Measured properties

[lab-measured] Co3(AsO4)2(H2O)8 (erythrite): unit cell = a = 10.21 Å, b = 13.37 Å, c = 4.74 Å
[lab-measured] NiP2 (NiP2 type, monoclinic): unit cell = c = 6.07 Å
[lab-measured] Nb0.524N0.476 (pressed Nb powder nitrided at 1450 C): unit cell = a = 4.39 Å
[lab-measured] NiAs (NiAs type): unit cell = a = 3.6 Å, c = 5.01 Å
[lab-measured] AgSbS2 (Fm-3m, NaCl type, cubic, disordered cations, high-temperature phase, above 403 C): unit cell = a = 5.65 Å
[lab-measured] Ga2Mg (Ga2Mg type): unit cell = a = 6.8 Å, b = 16.34 Å, c = 4.11 Å
[lab-measured] CoO (cubic): unit cell = a = 4.25 Å
[lab-measured] HgBa2Ca3Cu4O10 (P4/mmm, tetragonal, oxygen content 10+delta): unit cell = a = 3.85 Å, c = 19.01 Å
[lab-measured] Sb (hexagonal axes): unit cell = a = 4.3 Å, c = 11.24 Å
[lab-measured] RhSbSe (pyrite-type derivative, ordered, 298 K): unit cell = a = 6.18 Å
[lab-measured] LiLuGeO4 (olivine type): unit cell = a = 11.02 Å, b = 6.23 Å, c = 5.04 Å
[lab-measured] Ca0.96Ti0.86Al0.06Fe0.04SiO5 (titanite, natural, moderately radiation-damaged, 298 K): unit cell = a = 7.06 Å, b = 8.75 Å, c = 6.58 Å